Experimental results

| compound | density [g/cm³], measured |
|---|---|
| NaI (293 K) | 3.7 |
| K2SO4 (Pnma, arcanite, orthorhombic) | 2.662 |
| SiO2 (amorphous, fused silica, flame hydrolysis (wet), Type III) | 2.201 |
| NaAlSi3O8 (high albite, heated natural albite, 97.7% Ab) | 2.616 |
| Co(NH3)6Cl3 | 1.7 |
| Ti3SiC2 (312 MAX phase) | 4.5 |
| Ca5Si6O16(OH)2(H2O)2 (C2221, riversideite) | 2.64 |
| Mn2N | 6.51 |
| Ru2B5 (hexagonal, theoretical density from lattice) | 9.19 |
| NaCa2Si4O10F (P-1, agrellite, calculated from cell data) | 2.887 |
| Ho2O3 (cubic, theoretical density) | 8.41 |
| Cu2(OH)3Cl (paratacamite, natural, Remolinos, Chile) | 3.72 |
| SiO2 (tridymite (monoclinic)) | 2.27 |
| CeP5O14 | 3.5 |
| Pb4FeSb6S14 (jamesonite, from specific gravity) | 5.63 |
| Lu (hexagonal close packed, 293 K) | 9.74 |